{"formula": "SiO2 (amorphous, 823 K)", "source": "lab-measured", "linear thermal expansion coefficient [10⁻⁶/K]": 0.5}
{"formula": "Co (293 to 573 K)", "source": "lab-measured", "linear thermal expansion coefficient [10⁻⁶/K]": 14}
{"formula": "ZnS (F-43m, polycrystal, zincblende, CVD multispectral grade, 293 to 773 K)", "source": "lab-measured", "linear thermal expansion coefficient [10⁻⁶/K]": 7.8}
{"formula": "Si3N4 (298 to 773 K)", "source": "lab-measured", "linear thermal expansion coefficient [10⁻⁶/K]": 2.1}
{"formula": "Th0.05Ce0.90Zr0.05O2 (average lattice expansion, 293 to 1473 K)", "source": "lab-measured", "linear thermal expansion coefficient [10⁻⁶/K]": 12}
{"formula": "Al6Si2O13 (mullite, orthorhombic, along a)", "source": "lab-measured", "linear thermal expansion coefficient [10⁻⁶/K]": 3.9}
{"formula": "Al2O3 (polycrystal, 273 to 900 K)", "source": "lab-measured", "linear thermal expansion coefficient [10⁻⁶/K]": 7.7}
{"formula": "Al23O27N5 (ceramic, cubic ALON, 303 to 473 K)", "source": "lab-measured", "linear thermal expansion coefficient [10⁻⁶/K]": 5.8}
{"formula": "Si3N4 (ceramic, commercial dense grade, 298 to 1073 K)", "source": "lab-measured", "linear thermal expansion coefficient [10⁻⁶/K]": 3.2}
{"formula": "TiB2 (particulate, typical value)", "source": "lab-measured", "linear thermal expansion coefficient [10⁻⁶/K]": 8.1}
{"formula": "SiC (4H, n-type)", "source": "lab-measured", "linear thermal expansion coefficient [10⁻⁶/K]": 4.7}
{"formula": "TiC (1273 K)", "source": "lab-measured", "linear thermal expansion coefficient [10⁻⁶/K]": 7.7}
{"formula": "Fe3O4 (magnetite)", "source": "lab-measured", "linear thermal expansion coefficient [10⁻⁶/K]": 7}
{"formula": "CaCO3 (R-3c, calcite, along a)", "source": "lab-measured", "linear thermal expansion coefficient [10⁻⁶/K]": -3.7}
{"formula": "BeO (ceramic, substrate ceramic)", "source": "lab-measured", "linear thermal expansion coefficient [10⁻⁶/K]": 7}
{"formula": "LaNiO3 (rhombohedral)", "source": "lab-measured", "linear thermal expansion coefficient [10⁻⁶/K]": 12}
{"formula": "SiC (matrix of C-fibre composite)", "source": "lab-measured", "linear thermal expansion coefficient [10⁻⁶/K]": 4.5}
{"formula": "KH2PO4 (mean from transition temperature to 25 C, along c, 123 to 298 K)", "source": "lab-measured", "linear thermal expansion coefficient [10⁻⁶/K]": 39}
{"formula": "Zn (hcp, in the basal plane, 293 K)", "source": "lab-measured", "linear thermal expansion coefficient [10⁻⁶/K]": 15}
{"formula": "ZrV1.6P0.4O7 (Pa-3, ceramic, cubic 1x1x1, mean, above transition to negative expansion, 372 to 750 K)", "source": "lab-measured", "linear thermal expansion coefficient [10⁻⁶/K]": -4.3}
{"formula": "Pu (β, within the phase's stability range)", "source": "lab-measured", "linear thermal expansion coefficient [10⁻⁶/K]": 38}
{"formula": "U (polycrystal, orthorhombic, 293 K)", "source": "lab-measured", "linear thermal expansion coefficient [10⁻⁶/K]": 14}
{"formula": "Fe (soft iron, 273 to 373 K)", "source": "lab-measured", "linear thermal expansion coefficient [10⁻⁶/K]": 11}
{"formula": "B4C (ceramic, mean up to the stated temperature)", "source": "lab-measured", "linear thermal expansion coefficient [10⁻⁶/K]": 4.8}